SiO2 (amorphous, film, wet thermal oxide on Si) | measured | Young's modulus 77 GPa
Si (film, polysilicon, phosphorus-doped, deposited at 610 °C, annealed at 1040 °C) | measured | Young's modulus 130 GPa
Si3N4 (ceramic, hot-pressed, 1 wt% magnesia additive) | measured | Young's modulus 310 GPa
MgCO3 (magnesite) | measured | Young's modulus 169.7 GPa